Values from experiment

As measured, ZnO (hexagonal, along c) is found to have a static permittivity of 8.91.

As measured, Pb(Mg0.2167Nb0.4333Ti0.35)O3 (ceramic, perovskite, poled, constant stress, perpendicular to poling axis, 298 K) is found to have a static permittivity of 4610.

RbI was studied experimentally, and its static permittivity equals 4.81.

ZnO was studied experimentally, and its static permittivity equals 8.15.